Values from experiment

Task: give the experimental result for Si (Fd-3m, diamond, transverse).
Answer: electron mass 0.1905 m_e

Q: What electron mass has been measured for GaAs (F-43m, zincblende, transport (conductivity) mass, 298 K)?
A: 0.068 m_e.

Q: What electron mass has been measured for Al0.48In0.52As?
A: 0.078 m_e.

Task: give the experimental result for InSb (300 K).
Answer: electron mass 0.0116 m_e

Task: give the experimental result for InSb (1.2e+19 carriers per cm³, n-type, degenerate, at the Fermi level).
Answer: electron mass 0.084 m_e

Task: give the experimental result for Ge (Fd-3m, diamond, density-of-states, total of all valleys, 298 K).
Answer: electron mass 0.56 m_e

Task: give the experimental result for CdTe (along [100], 1.8 K).
Answer: electron mass 0.094 m_e

Q: What electron mass has been measured for Si (Fd-3m, diamond, density-of-states, 4 K)?
A: 1.1 m_e.

Q: What electron mass has been measured for InAs (from Drude analysis)?
A: 0.02 m_e.

Task: give the experimental result for InP (Γ conduction band minimum).
Answer: electron mass 0.07927 m_e

Q: What electron mass has been measured for GaAs (F-43m, zincblende, density-of-states, 300 K)?
A: 0.068 m_e.

Task: give the experimental result for GaSb (band edge).
Answer: electron mass 0.044 m_e

Q: What electron mass has been measured for InP (300 K)?
A: 0.08 m_e.

Q: What electron mass has been measured for CdTe (cubic (Td))?
A: 0.1 m_e.

Q: What electron mass has been measured for CdIn2S4 (70 to 500 K)?
A: 0.19 m_e.

Q: What electron mass has been measured for ZnSe (polaron (cyclotron) mass, isotropic, 1.5 K)?
A: 0.145 m_e.

Q: What electron mass has been measured for GaN (wurtzite, Gamma valley)?
A: 0.2 m_e.

Task: give the experimental result for GaN (P63mc, wurtzite, polaron mass, 6 K).
Answer: electron mass 0.22 m_e

Task: give the experimental result for InSb (F-43m, zincblende).
Answer: electron mass 0.0136 m_e

Q: What electron mass has been measured for Si (density-of-states, single valley average)?
A: 0.32 m_e.

Q: What electron mass has been measured for InAs (cubic)?
A: 0.022 m_e.

Q: What electron mass has been measured for Ga0.4In0.6As (n-type, n = 1e18 to 1e19 cm-3, 300 K)?
A: 0.038 m_e.

Q: What electron mass has been measured for AlAs ((100) minimum, transverse)?
A: 0.19 m_e.

Q: What electron mass has been measured for CdS (apparent polaron cyclotron mass, H perpendicular to c, photon energy 73.4 meV, above LO phonon, 100 to 300 K)?
A: 0.158 m_e.

Q: What electron mass has been measured for Ge (density-of-states, including all four valleys)?
A: 0.55 m_e.

Task: give the experimental result for Si (with uniaxial stress, transverse, 1.26 K).
Answer: electron mass 0.1905 m_e

Q: What electron mass has been measured for Bi2Se3 (R-3m, cyclotron mass, B parallel to c, in the basal plane)?
A: 0.124 m_e.

Task: give the experimental result for KCl (polaron mass, at 5 K or lower, 5 K).
Answer: electron mass 0.922 m_e

Q: What electron mass has been measured for Si (conductivity, from measured longitudinal and transverse masses)?
A: 0.26 m_e.

Q: What electron mass has been measured for ZnS (P63mc, wurtzite, transverse)?
A: 0.28 m_e.

Q: What electron mass has been measured for KTaO3 (n-type, slightly oxygen-deficient, from transport)?
A: 0.8 m_e.

Task: give the experimental result for ZnO (film, bare mass).
Answer: electron mass 0.247 m_e